Values from experiment

[experimental] Al2O3 (at 366 nm, sapphire, in the basal plane): refractive index = 1.7935
[experimental] Na2Mg(SO4)2(H2O)4 (at 589 nm, middle principal value): refractive index = 1.485
[experimental] Hg2Cl2 (at 535 nm, tetragonal, along c): refractive index = 2.7129
[experimental] LiF (at 1014 nm): refractive index = 1.3868
[experimental] H4Ca(PO4)2(H2O)1 (at 589 nm, middle principal value): refractive index = 1.515
[experimental] SiO2 (amorphous, at 434.048 nm, fused quartz, 293 K): refractive index = 1.4669
[experimental] SiO2 (amorphous, at 404.66 nm, fused silica, 1101 K): refractive index = 1.4803
[experimental] KCo(NH3)2(NO2)4 (at 589 nm, orthorhombic, greatest principal value): refractive index = 1.76
[experimental] Ca2BaSi3O9 (at 656.3 nm, in the basal plane): refractive index = 1.677
[experimental] LiCaAlF6 (P-31c, Cr3+-doped laser crystal, along c): refractive index = 1.389
[experimental] Mn7(AsO4)2(OH)8 (at 589 nm, allactite, greatest principal value): refractive index = 1.78
[experimental] CoCl2(H2O)2 (C2/m, at 589 nm, greatest principal value): refractive index = 1.721
[experimental] KH2PO4 (at 1500 nm, absolute index, in the basal plane, 298 K): refractive index = 1.4804
[experimental] (NH4)4Fe(CN)6(H2O)1.5 (at 589 nm, middle principal value): refractive index = 1.59
[experimental] CaCO3 (Pnma, at 486 nm, aragonite, least principal value): refractive index = 1.5348
[experimental] Se (amorphous, at 589 nm): refractive index = 2.94
[experimental] Al2O3 (Cr-doped (ruby), in the basal plane): refractive index = 1.763
[experimental] PbI2 (at 589 nm, middle principal value): refractive index = 2.8
[experimental] MgF2 (at 1000 nm): refractive index = 1.38
[experimental] CaCO3 (at 1497 nm, along c): refractive index = 1.4774
[experimental] NaH2PO4(H2O)1 (at 589 nm, middle principal value): refractive index = 1.4852
[experimental] Sc2Ge2O7: refractive index = 1.847
[experimental] SiO (amorphous, at 124 nm): refractive index = 1.378
[experimental] Ce4(SiO4)3 (at 589 nm): refractive index = 1.85